Measured properties

| compound | superconducting temperature [K], experimental |
|---|---|
| Nb3Rh (Pm-3n, A15) | 2.5 |
| NdO0.82F0.18FeAs | 47 |
| SrFe1.5Ir0.5As2 | 22.3 |
| LiFeP | 6 |